formula, source, unit cell
Cs2NaCeCl6, experimental, a = 10.946 Å
S4N3NO3, experimental, "a = 5.81 Å, b = 10.42 Å, c = 12.47 Å"
CsTiOAsO4, experimental, c = 10.688 Å
RhF3 (R-3c), experimental, "a = 4.87 Å, c = 13.55 Å"
"AuGa2 (Fm-3m, fluorite, 298 K)", experimental, a = 6.08 Å
"TlBa2CaCu2O7 (P4/mmm, some Tl on Ca site)", experimental, "a = 3.857 Å, c = 12.754 Å"
AgCl, experimental, a = 5.54 Å
Mg6Al2(CO3)(OH)16(H2O)4 (hydrotalcite-2H), experimental, "a = 6.12 Å, c = 15.324 Å"